Values from experiment

composition, source, band gap [eV]
Na2ZnGe2Se6 (tetragonal), experimental, 2.36
CdTl2Se4 (thiogallate type), experimental, 0.84